Measured properties

Task: give the experimental result for BaF2 (for F).
Answer: Frenkel pair formation energy 190 kJ/mol